formula	refractive index (measured)
LiTaO3 (n0, in the basal plane)	2.176
KFe3(SO4)2(OH)6 (R3m, at 589 nm, jarosite, along c)	1.715
CsFe(SO4)2(H2O)12 (at 656 nm, alum, relative to air, 293 to 297 K)	1.4804
PbWO4 (I41/a, at 600 nm, scheelite, higher of two principal indices)	2.24
Ca2Mg5Si8O22(OH)2 (at 589 nm, tremolite, least principal value)	1.6
NaNO2 (at 435.8 nm, along b)	1.4212
Fe2(SO4)3(H2O)6 (at 589 nm, lausenite, greatest principal value)	1.657
CuSO4 (at 589 nm, least principal value, 298 K)	1.724